Reported measurements

As measured, Pb2Sr2YCu3O8 is found to have a unit cell of a = 5.394 Å, b = 5.43 Å, c = 15.731 Å.
As measured, MgO (Fm-3m, rocksalt, bulk) is found to have a unit cell of a = 4.214 Å.
As measured, ScIr1.1Sn3.6 (tetragonal, approximate composition) is found to have a unit cell of a = 13.574 Å, c = 9.566 Å.
As measured, Ce2Zr2.76Ba0.08Nb0.16(MoO4)9 (R-3c, ceramic, trigonal, 298 K) is found to have a unit cell of a = 9.84 Å, c = 58.926 Å.
As measured, CoP (MnP type (B31)) is found to have a unit cell of b = 5.07 Å, c = 3.27 Å.
Ce3Ni2Ga15 (P4/nmm) was studied experimentally, and its unit cell equals a = 4.278 Å, c = 39.08 Å.
TlPbAs5S9 (hutchinsonite) was studied experimentally, and its unit cell equals a = 10.79 Å, b = 35.39 Å, c = 8.14 Å.
Fe2GaGe (P6/mmm, CoSn type (B35)) was studied experimentally, and its unit cell equals a = 5.01 Å.
CuCl2(H2O)2 was studied experimentally, and its unit cell equals a = 8.05 Å, b = 3.72 Å, c = 7.43 Å.
As measured, Li2FeSiO4 (monoclinic, annealed at 800 C) is found to have a unit cell of a = 8.23 Å, b = 5.02 Å, c = 8.23 Å.
As measured, Re0.992Ti0.008 (P63/mmc, hcp (αRe)) is found to have a unit cell of a = 2.756 Å, c = 4.447 Å.
As measured, FeZn13 (ζ, monoclinic) is found to have a unit cell of a = 10.862 Å, b = 7.608 Å, c = 5.061 Å.